## (NH4)2SO4 (at 589 nm, orthorhombic)
Experimental results
refractive index: 1.53

## KAlSi3O8 (at 589 nm, amazonite, greatest principal value)
Experimental results
refractive index: 1.53

## LaB3O6 (at 589 nm, least principal value)
Experimental results
refractive index: 1.694

## Ca5CO3(SiO4)2 (at 589 nm, β, least principal value)
Experimental results
refractive index: 1.64

## CaSO4(H2O)0.5 (C2, at 589 nm, hemihydrate, monoclinic, middle principal value)
Experimental results
refractive index: 1.5595

## KH2PO4 (at 546 nm, -42m, in the basal plane)
Experimental results
refractive index: 1.512

## Mn7SbAsO12 (at 589 nm, manganostibite, greatest principal value)
Experimental results
refractive index: 1.96

## Sc2O3 (film, at 300 nm, substrate 250-300 C)
Experimental results
refractive index: 1.9

## CaZn5Fe2(AsO4)6(H2O)14 (at 589 nm, greatest principal value)
Experimental results
refractive index: 1.656

## Ge (at 590 nm, 300 K)
Experimental results
refractive index: 5.6

## NaK3Cr2O8 (at 589 nm, along c)
Experimental results
refractive index: 1.7361

## Al2O3 (R-3c, at 589 nm, corundum, synthetic crystal, least principal value)
Experimental results
refractive index: 1.762

## SrB8O11(OH)4 (P21, at 589 nm, strontioborite, middle principal value)
Experimental results
refractive index: 1.51

## GeS2 (amorphous, at 589 nm)
Experimental results
refractive index: 2.2

## ZnSe (at 12000 nm)
Experimental results
refractive index: 2.39

## Ag3AsS3 (proustite, along c)
Experimental results
refractive index: 2.711